| Crystal | Bandgap (eV) |
|---|---|
| ZnHg3S2Cl4 | 2.65 |
| CsInSnS4 | 2.92 |